{"formula": "K2FeF5(H2O) (extrapolated to 0 K, for Fe, 0 K)", "source": "measured", "hyperfine field [T]": 52}
{"formula": "TbMn6Sn5.4Ga0.6 (Sn-2c site, moments along c, for Sn, 12 K)", "source": "measured", "hyperfine field [T]": 30.57}
{"formula": "BaFe12O19 (P63/mmc, polycrystal, M-type hexaferrite (magnetoplumbite), 2a site, for Fe, 298 K)", "source": "measured", "hyperfine field [T]": 50.2}
{"formula": "Fe (dilute impurity in iron host, for I)", "source": "measured", "hyperfine field [T]": 114.6}
{"formula": "Fe0.55Mn0.365Al0.075C0.01 (polycrystal, fcc austenite, mean of hyperfine field distribution, for Fe, 298 K)", "source": "measured", "hyperfine field [T]": 2.81}
{"formula": "Pt0.3Fe0.7 (for Pt, 29 K)", "source": "measured", "hyperfine field [T]": 124}
{"formula": "Li0.5Mg0.2Cr1.25Fe1.117O4 (ceramic, spinel, tetrahedral A site, for Fe, 77 K)", "source": "measured", "hyperfine field [T]": 48.2}
{"formula": "Ni2MnSb (Fm-3m, L21 full Heusler, for Ni, 4.2 K)", "source": "measured", "hyperfine field [T]": 6}
{"formula": "Co (Fe-57 impurity in Co host, for Fe, 298 K)", "source": "measured", "hyperfine field [T]": 31.2}
{"formula": "RbFeF3 (below 39 K, weakly ferromagnetic state, for Fe)", "source": "measured", "hyperfine field [T]": 25.2}
{"formula": "NpCo2 (for Np, 4.2 K)", "source": "measured", "hyperfine field [T]": 90}
{"formula": "Lu2Fe14B (16k1 site, for Fe, 298 K)", "source": "measured", "hyperfine field [T]": 26.4}
{"formula": "Fe2O3 (R-3c, powder, hematite, natural sample, for Fe, 298 K)", "source": "measured", "hyperfine field [T]": 51.6}
{"formula": "Fe (dilute impurity in iron host, for Ti)", "source": "measured", "hyperfine field [T]": 12.2}
{"formula": "Fe2O3 (R-3c, powder, hematite, natural hematite in soil clay fraction, main sextet, for Fe, 298 K)", "source": "measured", "hyperfine field [T]": 51.83}
{"formula": "Fe2O3 (α, for Fe, 293 K)", "source": "measured", "hyperfine field [T]": 51.7}
{"formula": "Sr2Fe0.95Sc0.05ReO6 (Immm, powder, mean of magnetic component, for Fe, 298 K)", "source": "measured", "hyperfine field [T]": 38.5}
{"formula": "Fe3Si (Fm-3m, DO3, second of two Fe sites, for Fe)", "source": "measured", "hyperfine field [T]": 19.9}
{"formula": "GdCo4B (B site, for B, 4.2 K)", "source": "measured", "hyperfine field [T]": 1.02}
{"formula": "La0.33333Sr0.66667FeO3 (powder, perovskite, Fe5+ site, for Fe, 5 K)", "source": "measured", "hyperfine field [T]": 26.5}
{"formula": "Fe7Se8 (average over Fe sites, for Fe)", "source": "measured", "hyperfine field [T]": 24.1}
{"formula": "Fe2O3 (maghemite (γ), A (tetrahedral) site, for Fe, 80 K)", "source": "measured", "hyperfine field [T]": 51.9}
{"formula": "Ni (dilute 111In probe on substitutional bulk site, extrapolated to 0 K, for In, 0 K)", "source": "measured", "hyperfine field [T]": 7.2}
{"formula": "Fe (Im-3m, bcc, nanocrystalline bcc-Fe phase in partly crystallised Fe-Ni-Zr-B amorphous ribbon annealed at 470 °C, for Fe)", "source": "measured", "hyperfine field [T]": 33}
{"formula": "FePt (P4/mmm, L1_0, ordered equiatomic alloy, for Fe, 298 K)", "source": "measured", "hyperfine field [T]": 27.1}
{"formula": "NaFeF4 (crystalline, for Fe)", "source": "measured", "hyperfine field [T]": 56.2}
{"formula": "Fe3O4 (magnetite, sextet 2, natural mineral in eulysite, for Fe, 298 K)", "source": "measured", "hyperfine field [T]": 45.3}
{"formula": "Fe0.81Ga0.19 (D0_3, mean field, D0_3 A-site (4 Fe and 4 Ga nearest neighbours), for Fe, 298 K)", "source": "measured", "hyperfine field [T]": 20.7}
{"formula": "Lu2Fe14B (16k2 site, for Fe, 298 K)", "source": "measured", "hyperfine field [T]": 26.8}
{"formula": "Fe (dilute impurity in iron host, for Yb)", "source": "measured", "hyperfine field [T]": 125}
{"formula": "Li0.35Zn0.2Ni0.1Fe2.35O4 (Fd-3m, spinel, tetrahedral A site, for Fe)", "source": "measured", "hyperfine field [T]": 38.1}
{"formula": "Gd (including Lorentz field correction, for Gd)", "source": "measured", "hyperfine field [T]": 37.1}